Task: give the experimental result for PbO (red, tetragonal, for Pb-O).
Answer: bond length 2.3 Å

Task: give the experimental result for Ir (for Ir-Ir).
Answer: bond length 2.709 Å

Q: What bond length has been measured for Hg (A10, for Hg-Hg)?
A: 2.999 Å.

Task: give the experimental result for CaCO3 (Pnma, aragonite, shortest of five distinct Ca-O distances, for Ca-O).
Answer: bond length 2.4157 Å

Task: give the experimental result for TaCl4F (tetragonal, average Ta-Cl distance, for Ta-Cl).
Answer: bond length 2.29 Å

Q: What bond length has been measured for NbSe3 (P21/m, NbSe3 type, monoclinic, Nb III-Se(8), prism base, for Nb-Se)?
A: 2.63 Å.

Task: give the experimental result for RuS2 (for Ru-S).
Answer: bond length 2.35 Å

Task: give the experimental result for Rb3H(SeO4)2 (powder, O half H donor, half acceptor (disordered H), for Se-O).
Answer: bond length 1.68 Å